## MgCO3Mg(OH)2(H2O)3 (artinite, calculated from X-ray cell)
Measured results
density: 2 g/cm³

## Mg60Cu25Gd15 (amorphous)
Measured results
density: 4.2 g/cm³

## U3O8 (298 K)
Measured results
density: 8.3 g/cm³

## Sr0.5Ba0.5Nb2O6 (4mm)
Measured results
density: 5.5 g/cm³